Laboratory data

When InN is measured, the unit cell is a = 3.55 Å.